Values from experiment

[experimental] Er0.95Ho0.05: Curie temperature = 21 K
[experimental] CsMnF4: Curie temperature = 23 K
[experimental] Tb0.2Gd0.8 (P63/mmc, hcp): Curie temperature = 280 K
[experimental] La0.67Sr0.22Ba0.11MnO3: Curie temperature = 360 K
[experimental] Gd0.54Er0.46NiAl: Curie temperature = 28 K
[experimental] Ho0.4Gd0.6Al2 (in 19 kOe field): Curie temperature = 114 K
[experimental] BaCr2Se4 (P6, hexagonal): Curie temperature = 125 K
[experimental] Ho (approximate; transition from basal-plane spiral to conical structure with net moment): Curie temperature = 20 K
[experimental] Ho (P63/mmc, hcp): Curie temperature = 20 K
[experimental] La0.7Sr0.3MnO3 (bulk): Curie temperature = 367 K
[experimental] La0.6Sr0.4MnO3 (R-3c, polycrystal, rhombohedral perovskite): Curie temperature = 364 K
[experimental] CuFe2O4 (amorphous): Curie temperature = 720 K
[experimental] Zn0.9Sn0.1CFe3 (antiperovskite, approximate): Curie temperature = 300 K
[experimental] Sn0.95Mn0.05O2 (P42/mnm, ceramic, rutile): Curie temperature = 340 K
[experimental] La0.7Sr0.3MnO3 (approximate): Curie temperature = 370 K
[experimental] Ba2Ni2Fe12O22 (Y-type hexaferrite): Curie temperature = 663 K